By experiment, one obtains for KF(H2O)2 (orthorhombic) a unit cell of a = 4.06 Å, b = 5.15 Å, c = 8.87 Å.

By experiment, one obtains for TaC0.41 (P-3m1, α-Ta2C, C6, Ta-rich phase boundary) a unit cell of a = 3.101 Å, c = 4.933 Å.

Measurements on K2(VO)2(HPO4)3(H2O)1.125 yield a unit cell of a = 6.404 Å, b = 8.951 Å, c = 12.07 Å.

Measurements on NaPF6 (Fm-3m, cubic) yield a unit cell of a = 7.61 Å.

By experiment, one obtains for LiTaO3 (trigonal) a unit cell of a = 5.153 Å, c = 13.78 Å.

By experiment, one obtains for PbF2 (Fm-3m, fluorite or antifluorite type) a unit cell of a = 5.954 Å.

By experiment, one obtains for CoNi0.89V1.11O4 (Fd-3m, spinel) a unit cell of a = 8.351 Å.

Measurements on Th2N3 (P-3m1, La2O3 type (D5_2)) yield a unit cell of c = 6.17 Å.

Measurements on Pd0.952Ti0.048 (Fm-3m, fcc) yield a unit cell of a = 3.887 Å.

Measurements on ZrZn6 (tetragonal) yield a unit cell of a = 12.7 Å, c = 8.68 Å.

Measurements on Ta3AlC2 (MAX phase) yield a unit cell of a = 3.09 Å, c = 19.15 Å.

By experiment, one obtains for CeSi2 (GdSi2 type, along a) a unit cell of a = 4.19 Å.

Measurements on Sr2CrReO6 (double perovskite) yield a unit cell of a = 5.52 Å, c = 7.8 Å.

By experiment, one obtains for Co(NH3)6CuCl4.76 (Fd-3c) a unit cell of a = 21.81 Å.

Measurements on BiSe (P-3m1) yield a unit cell of a = 4.15 Å, c = 22.84 Å.

Measurements on AgIn5S8 (spinel) yield a unit cell of a = 10.822 Å.